Pb2O(CO3) (298 K) was studied experimentally, and its formation enthalpy equals -920.5 kJ/mol.

As measured, Fe2SiO4 (Fd-3m, γ, spinel, evaluated from phase equilibrium and calorimetric data, 298 K) is found to have a formation enthalpy of -1471.5 kJ/mol.